{"formula": "Ga2Se3 (orthorhombic)", "source": "experimental", "unit cell": "a = 7.76 Å, b = 11.64 Å, c = 10.822 Å"}
{"formula": "LiVO(PO4) (powder, α, triclinic)", "source": "experimental", "unit cell": "a = 6.787 Å, b = 7.215 Å, c = 7.886 Å"}
{"formula": "Ba5Pb2Sn3S13 (orthorhombic)", "source": "experimental", "unit cell": "a = 12.208 Å, b = 23.499 Å, c = 8.838 Å"}
{"formula": "AlN (300 K)", "source": "experimental", "unit cell": "a = 3.119 Å"}
{"formula": "Fe3BO6", "source": "experimental", "unit cell": "b = 8.55 Å, c = 4.47 Å"}
{"formula": "TiAg (P4/nmm, B11)", "source": "experimental", "unit cell": "a = 2.9 Å, c = 8.14 Å"}
{"formula": "Cs2AgAuCl6 (I4/mmm, tetragonal perovskite superlattice)", "source": "experimental", "unit cell": "a = 7.38 Å, c = 11.01 Å"}
{"formula": "LaOFeAs (P4/nmm, tetragonal, 175 K)", "source": "experimental", "unit cell": "a = 4.03 Å, c = 8.737 Å"}
{"formula": "AlPO4 (monoclinic, 463 K)", "source": "experimental", "unit cell": "a = 5.08 Å, b = 5.07 Å, c = 8.299 Å"}
{"formula": "K2MnF4 (tetragonal)", "source": "experimental", "unit cell": "a = 4.2 Å"}
{"formula": "RbVI3 (powder, distorted BaNiO3 type, 293 K)", "source": "experimental", "unit cell": "a = 13.863 Å, c = 6.807 Å"}
{"formula": "Al13Co4 (τ4-Al13Co4, monoclinic, nanodomains intergrown with τ2 phase)", "source": "experimental", "unit cell": "a = 104 Å, c = 84 Å"}
{"formula": "Hg2.86AsF6 (tetragonal AsF6 sublattice)", "source": "experimental", "unit cell": "a = 7.54 Å, c = 12.32 Å"}
{"formula": "Ni50.4Mn29.4Ga20.2 (polycrystal, 7M martensite, melt-spun fibre, ordering heat-treated, 298 K)", "source": "experimental", "unit cell": "a = 4.26 Å, b = 5.5 Å, c = 42.15 Å"}
{"formula": "Ca14GaP11 (tetragonal)", "source": "experimental", "unit cell": "a = 15.347 Å, c = 20.762 Å"}
{"formula": "RbTiBr3 (hexagonal)", "source": "experimental", "unit cell": "a = 7.46 Å, c = 6.08 Å"}
{"formula": "Sc0.8Y0.2Ni2B2C (I4/mmm, 298 K)", "source": "experimental", "unit cell": "a = 3.477 Å, c = 10.646 Å"}
{"formula": "NaSbF6 (Fm-3m, NaSbF6 type, cubic)", "source": "experimental", "unit cell": "a = 8.184 Å"}
{"formula": "MnCl2 (R-3m, C19)", "source": "experimental", "unit cell": "a = 3.69 Å, c = 17.51 Å"}
{"formula": "Cu2ZnGeSe4 (reported as stannite, Cu/Zn disorder likely)", "source": "experimental", "unit cell": "a = 5.606 Å"}
{"formula": "AgSbTe2 (Pm-3m, powder, 295 K)", "source": "experimental", "unit cell": "a = 6.079 Å"}
{"formula": "S2N2 (143 K)", "source": "experimental", "unit cell": "a = 4.485 Å, b = 3.767 Å, c = 8.452 Å"}
{"formula": "Tl9BiSe6 (polycrystal)", "source": "experimental", "unit cell": "c = 12.69 Å"}
{"formula": "Cs8Cu2GeSe14 (monoclinic)", "source": "experimental", "unit cell": "a = 7.823 Å, b = 23.953 Å, c = 6.02 Å"}